Measured properties

In the laboratory, SiC (ceramic, hot-pressed) shows a shear modulus of 184 GPa. In the laboratory, Be (polycrystal) shows a shear modulus of 150 GPa. In the laboratory, CdTe (polycrystal) shows a shear modulus of 13.9 GPa. According to lab measurements, Al (along [100]) has a shear modulus of 28.42 GPa. In the laboratory, ZrO2 (P21/c, polycrystal, monoclinic, extrapolated to zero porosity) shows a shear modulus of 97 GPa. In the laboratory, Sn (commercial purity) shows a shear modulus of 17 GPa. In the laboratory, SiC (ceramic, alpha, sintered) shows a shear modulus of 177 GPa. In the laboratory, Fe2SiO4 (700 K) shows a shear modulus of 47.4 GPa. According to lab measurements, Ti (α, close-packed hexagonal) has a shear modulus of 39.3 GPa. According to lab measurements, TiSi2 has a shear modulus of 115 GPa. In the laboratory, Cd (maximum over directions, in the basal plane) shows a shear modulus of 24.61 GPa. In the laboratory, Si (approximate) shows a shear modulus of 65 GPa. In the laboratory, Fe (polycrystal, ingot iron, 99.9+% Fe) shows a shear modulus of 81.4 GPa. According to lab measurements, Mg2SiO4 (wadsleyite) has a shear modulus of 114 GPa. In the laboratory, Nb (bcc) shows a shear modulus of 36.7 GPa. In the laboratory, PbS (galena, Voigt-Reuss-Hill average, 298 K) shows a shear modulus of 31.9 GPa.